composition, source, density [g/cm³]
"FeEr4S7 (C2/m, Y5S7 type)", measured, 6.15
"PrSBr (Pbca, α, CeSI type, orthorhombic)", measured, 5.01
Re (hex), measured, 21
Ca48Mg27Cu25 (amorphous), measured, 2.4
"FeOF (P42/mnm, rutile, directly observed density)", measured, 4.53
"BaFe2Al2(PO4)3(OH)3 (P-1, kulanite, calculated from X-ray cell)", measured, 3.92
"B (rhombohedral, 293 K)", measured, 2.46
Pt2FeNi (ferronickelplatinum), measured, 15.39
"Ca4Al6(SO4)O12 (I4132, ye'elimite, from unit cell)", measured, 2.61
"PbCu4FeBiS6 (miharaite, calculated from X-ray cell)", measured, 6.06
"PbO (Pbcm, massicot)", measured, 9.642
Al, measured, 2.711
Na2B4O7(H2O)10 (borax), measured, 1.75
"Cs2Th(MoO4)3 (Pnnm, X-ray density)", measured, 4.727
"PbFe2Zn(SO4)2(OH)6 (beaverite-(Zn), trigonal, calculated from X-ray cell)", measured, 4.25
"Pu (ε, 783 K)", measured, 16.5
"Ca2FeAl2(SiO4)(Si2O7)O(OH) (P21/m, epidote)", measured, 3.4
FeOOH (akaganeite (β)), measured, 3.56
La2(SO4)3(H2O)9 (hexagonal), measured, 2.821
"Fe (Im-3m, δ, bcc, high-temperature phase)", measured, 7.36
"Fe0.4Mo6S8Sn (R-3, Chevrel phase, directly measured density)", measured, 5.67
YBa2Cu3O7, measured, 6.383
TeCl4 (298 K), measured, 3
In2VO5 (Pnma), measured, 6.52